Measured properties

| compound | linear thermal expansion coefficient [10⁻⁶/K], experimental |
|---|---|
| SiC (P63mc, 6H, along a, 700 to 750 K) | 4.2 |
| Na2CaSiO4 (cubic, 298 K) | 12.2 |
| LiAlSiO4 (hexagonal β-eucryptite, along c) | -17.6 |
| Co (273 to 373 K) | 12.8 |
| Pu (β, monoclinic, sample contained 2% uranium, along b, 356 to 525 K) | 15 |
| Mo2C (hexagonal) | 5.6 |
| Zr2Be17 (mean, 80-1200 F, 300 to 922 K) | 12.6 |
| Mo (100 K) | 2.68 |
| Fe2(MoO4)3 (P21/c, ceramic, monoclinic, 300 to 773 K) | 9.7 |
| Al2O3 (amorphous, film) | 4 |
| Y3Al5O12 (ceramic, 298 to 1723 K) | 9.18 |
| Au (300 K) | 14.06 |